Y2Co14B by measurement -> Curie temperature 1010 K
ErRh4B4 (onset of ferromagnetic component with modulated spin structure; normal ferromagnet only below 0.71 K on cooling) by measurement -> Curie temperature 1.2 K